NaBr (Fm-3m, rock salt, Hill average of single-crystal elastic constants, 298 K) | measured | transverse speed of sound 1.9 km/s
Mg0.85Fe0.15SiO3 (orthopyroxene, displacement along [100], along [011]) | measured | transverse speed of sound 4.8 km/s
Si (polarised along [001], along [110], 298 K) | measured | transverse speed of sound 5.8 km/s
Y3Al5O12 (Ia-3d, along [001], 300 K) | measured | transverse speed of sound 5 km/s
Dy | measured | transverse speed of sound 1.8 km/s
Fe0.92O (298 K) | measured | transverse speed of sound 2.9 km/s
KMg3AlSi3O10(OH)2 (phlogopite, displacement along [010]; density 2.82 g/cm3, along [001]) | measured | transverse speed of sound 1.5 km/s
Mg2SiO4 (forsterite, displacement along [1-10], along [110]) | measured | transverse speed of sound 5.3 km/s
Ta | measured | transverse speed of sound 2 km/s
BeAl2O4 (olivine, Hill average from single-crystal constants, 298 K) | measured | transverse speed of sound 6.5 km/s
Ni | measured | transverse speed of sound 3.1 km/s
CoF2 (P42/mnm, rutile, isotropic Hill average from single-crystal elastic constants, 298 K) | measured | transverse speed of sound 2.9 km/s